Measured properties

HfN (Fm-3m, NaCl type) by measurement -> density 14 g/cm³
Dy2S3 (type D) by measurement -> density 5.75 g/cm³
TaS3 (P21/m, monoclinic) by measurement -> density 6.2 g/cm³
Ti (α, hcp, 293 K) by measurement -> density 4.506 g/cm³